| formula | optical gap [eV], measured |
|---|---|
| GaN (film, grown by PLD on ZnO/fused silica) | 3.45 |
| Al0.43W0.57O2.355 (amorphous, film, metal ratio given, oxygen content from full oxidation) | 3.61 |
| C (Fd-3m, diamond) | 5.5 |
| TiO2 (film, anatase, sprayed film, substrate at 300 C, optical transmission and reflection) | 3.43 |